Laboratory data

Fe2O3 (hematite, 298 K) by measurement -> Vickers hardness 1030 kgf/mm²
CrB2 (HV 0.05 (50 gf load)) by measurement -> Vickers hardness 2100 kgf/mm²
Mo2C (pseudohexagonal (orthorhombic)) by measurement -> Vickers hardness 1499 kgf/mm²
Si3N4 (ceramic, hot pressed) by measurement -> Vickers hardness 1800 kgf/mm²